Reported measurements

compound, source, birefringence
"Al2SiO4F2 (topaz, white/blue gem)", experimental, 0.01